SiO2 (amorphous, fused silica, for O2) | measured | activation energy of diffusion 1.17 eV
MgO (extrinsic, impurity controlled, for Mg, 1273 to 2673 K) | measured | activation energy of diffusion 2.76 eV
In2O3 (film, film on InSb, for In, 581 to 680 K) | measured | activation energy of diffusion 1.35 eV
Ge (for Ge, 816 to 963 K) | measured | activation energy of diffusion 3 eV
W (bcc, for W) | measured | activation energy of diffusion 5.89 eV
HfO2 (P21/c, film, monoclinic, bulk diffusion in polycrystalline film, from FEM fits to profiles, for Zr) | measured | activation energy of diffusion 2.1 eV
Ge (for B, along [111], 1023 to 1173 K) | measured | activation energy of diffusion 4.5 eV
Ti (Im-3m, β, above about 1200 C, for Ni) | measured | activation energy of diffusion 2.6019 eV
HgTe (for Te, 473 to 673 K) | measured | activation energy of diffusion 1.4 eV
Fe (Fm-3m, austenite, 0-0.7 at% Ti, for Ti, 1348 to 1498 K) | measured | activation energy of diffusion 2.6014 eV
Fe (for N, 748 to 898 K) | measured | activation energy of diffusion 0.79805 eV
PbSe (1e+18 carriers per cm³, for Gd) | measured | activation energy of diffusion 0.3 eV